Laboratory data

According to lab measurements, Mg (polycrystal, hot extruded, 0.02% porosity) has a density of 1.7397 g/cm³.

In the laboratory, CsZnErTe3 (calculated from X-ray cell, 153 K) shows a density of 5.916 g/cm³.

According to lab measurements, InPS4 (tetragonal, calculated from X-ray cell) has a density of 3.177 g/cm³.

According to lab measurements, ThAl(UO2)7(PO4)4O2(OH)5(H2O)15 (P-1, althupite, triclinic, measured specific gravity) has a density of 3.9 g/cm³.

In the laboratory, Tb2(MoO4)3(H2O)4 (powder, approximate, read from a figure) shows a density of 4.07 g/cm³.

According to lab measurements, NaBrO3 (P213) has a density of 3.339 g/cm³.

In the laboratory, GaBr3 (orthorhombic, 298 K) shows a density of 3.69 g/cm³.

According to lab measurements, AsS (P21/c, realgar) has a density of 3.6 g/cm³.

According to lab measurements, Mo2C (β, orthorhombic) has a density of 9.18 g/cm³.

According to lab measurements, Cu9Fe9S16 (P-42m, mooihoekite, measured specific gravity) has a density of 4.36 g/cm³.

In the laboratory, OsS2 (Pa-3, pyrite) shows a density of 9.47 g/cm³.

According to lab measurements, CaCrO4(H2O) (Pbca) has a density of 2.793 g/cm³.

According to lab measurements, Eu2O3 (monoclinic) has a density of 7.954 g/cm³.

In the laboratory, Mn (complex cubic, 293 K) shows a density of 7.44 g/cm³.

According to lab measurements, HNO3(H2O) (Pna21, orthorhombic, 85 K) has a density of 1.816 g/cm³.

According to lab measurements, Fe0.592Ni0.408 has a density of 8.07 g/cm³.

According to lab measurements, Mn3Al2(SiO4)3 (Ia-3d, spessartite, specific gravity of mineral) has a density of 4.18 g/cm³.

According to lab measurements, Ca6Al5Si2O16Cl3 (I-43d, wadalite, measured specific gravity, natural) has a density of 3.01 g/cm³.

In the laboratory, LaCo5 (P6/mmm, CaCu5 type, X-ray density) shows a density of 7.983 g/cm³.

According to lab measurements, CoF2 (P42/mnm, rutile, X-ray density, 298 K) has a density of 4.592 g/cm³.

According to lab measurements, LuAlO3 (perovskite, Ce-doped scintillator) has a density of 8.4 g/cm³.

According to lab measurements, Se (β-monoclinic) has a density of 4.4 g/cm³.

According to lab measurements, Ag (given as specific gravity) has a density of 10.52 g/cm³.

According to lab measurements, CeSF (P4/nmm, tetragonal PbFCl type) has a density of 5.678 g/cm³.

In the laboratory, TlErS2 (R-3m, alpha-NaFeO2 type) shows a density of 6.9 g/cm³.

In the laboratory, Ca6Mg2(SO4)2(CO3)2Cl4(OH)4(H2O)7 (tatarskite) shows a density of 2.34 g/cm³.

According to lab measurements, BaBrF (291 K) has a density of 4.96 g/cm³.

According to lab measurements, Pb(ReO4)2 has a density of 6.93 g/cm³.

In the laboratory, (Hg2)2(H2PO4)(PO4) (C2/c, X-ray density) shows a density of 7.296 g/cm³.

According to lab measurements, Ta3Si (P42/n, PTi3 type) has a density of 14.11 g/cm³.

In the laboratory, K3Li2Nb5O15 shows a density of 4.42 g/cm³.

According to lab measurements, HgIn2Se4 (I-4, defect chalcopyrite, 298 K) has a density of 6.26 g/cm³.